Values from experiment

| formula | melting point [°C], experimental |
|---|---|
| SeF6 | -34.6 |